The band gap of ZrRuAs is 0 eV, as it is metallic.

Pb3Zr5 has a band gap of 0 eV. It is a metal.